composition & method & elastic constant C55 [GPa] \\
\hline
KAlSi3O8 (monoclinic, unique axis along z) & experiment & 36.1 \\
NaNH4SeO4(H2O)2 (orthorhombic, 293 K) & experiment & 5.06 \\